Y3Al5O12 (Nd-doped, 1.4e20 per cm3, 76 K) | lab-measured | thermal conductivity 0.794 W/(cm K)
W (1500 K) | lab-measured | thermal conductivity 1.07 W/(cm K)
TiO2 (500 K) | lab-measured | thermal conductivity 0.059 W/(cm K)
Mg (high-purity, 100 K) | lab-measured | thermal conductivity 1.69 W/(cm K)